Experimental results

Researchers measured Fe2O3 (hematite (alpha), tabulated as Curie temperature of weak ferromagnetism) and found that its Néel temperature is 675 °C.
When FeOOH (goethite (alpha), tabulated as Curie temperature of weak ferromagnetism) is measured, the Néel temperature is 120 °C.
Researchers measured FeO (wustite) and found that its Néel temperature is -87 °C.
When Fe2O3 (R-3c, hematite (α), approximate) is measured, the Néel temperature is 690 °C.
When FeS (troilite, hexagonal) is measured, the Néel temperature is 315 °C.
When Ni3B7O13I (boracite, antiferromagnetic between -209 and -153 C, weakly ferromagnetic below) is measured, the Néel temperature is -153 °C.
Researchers measured Tm and found that its Néel temperature is -215 °C.